For OV3Zr3, the forbidden gap is zero. The forbidden gap of V5O9 is around 0.2 eV.